Values from experiment

## Al2O3 (ceramic, 99.9% purity or better, 3 um grains)
Experimental results
thermal conductivity: 35 W/(m K)